Measured properties

[experimental] K2PdCl4 (middle principal value): refractive index = 1.714
[experimental] Ca3Mn4(PO4)4(OH)6(H2O)3 (at 589 nm, robertsite): refractive index = 1.82
[experimental] Ca(N3)2(N2H4)2 (at 589 nm, orthorhombic, middle principal value): refractive index = 1.61
[experimental] CaB2Si2O8 (at 589 nm, danburite, mean of principal indices): refractive index = 1.633
[experimental] LaF3 (film, at 550 nm): refractive index = 1.55
[experimental] KNO3 (at 589 nm, middle principal value): refractive index = 1.505
[experimental] Tl4BrI3 (at 589 nm): refractive index = 2.662
[experimental] Ca2Mg5Si8O22(OH)2 (at 589 nm, tremolite, natural gem material, Kenya, least principal value): refractive index = 1.602
[experimental] AgCl (at 656 nm): refractive index = 2.0473
[experimental] Rh(NH3)3Cl3 (least principal value): refractive index = 1.766
[experimental] Mg2SiO4 (Pnma, at 589 nm, forsterite, greatest principal value): refractive index = 1.669
[experimental] LiYF4 (I41/a, at 1000 nm, along c): refractive index = 1.47
[experimental] Na2MgAlF7 (Imma, at 589 nm, weberite, middle principal value): refractive index = 1.348
[experimental] Ca2Mn(AsO4)2(H2O)2 (at 589 nm, parabrandtite, greatest principal value): refractive index = 1.751
[experimental] Mn9Al2Si8O24(OH)8 (P-1, at 589 nm, akatoreite, middle principal value): refractive index = 1.704
[experimental] ZrSiO4 (average over directions): refractive index = 1.94
[experimental] Se (at 3390 nm, in the basal plane): refractive index = 2.65
[experimental] Nb2O5 (film, at 488 nm): refractive index = 2.249
[experimental] CuAl6(PO4)4(OH)8(H2O)4 (at 589 nm, turquoise, single listed index): refractive index = 1.62
[experimental] AsS (P21/c, at 589 nm, realgar, greatest principal value): refractive index = 2.7
[experimental] CaLa4(SiO4)3O (P63/m, Nd-doped laser crystal, along c): refractive index = 1.823
[experimental] ZnO (P63mc, at 600 nm, wurtzite, in the basal plane): refractive index = 2
[experimental] Mg2(UO2)(CO3)3(H2O)18 (P21/c, at 589 nm, bayleyite, least principal value): refractive index = 1.455
[experimental] K3Th(NO3)7 (at 589 nm, greatest principal value): refractive index = 1.608
[experimental] CaNd(CO3)2(OH)(H2O) (Pm, at 589 nm, calcioancylite-(Nd), greatest principal value): refractive index = 1.761
[experimental] AgCl (film, at 550 nm): refractive index = 2.07
[experimental] LiNO3 (at 589 nm, rhombohedral, along c): refractive index = 1.435
[experimental] NaCa2Fe5Mg(PO4)6(H2O)2 (at 589 nm, wicksite): refractive index = 1.718
[experimental] Cs2Th(NO3)6 (at 589 nm, middle principal value): refractive index = 1.586
[experimental] BaB2O4 (at 800 nm, β): refractive index = 1.66
[experimental] SiO2 (at 633 nm, in the basal plane): refractive index = 1.542
[experimental] GaN (P63mc, wurtzite, 300 K): refractive index = 2.3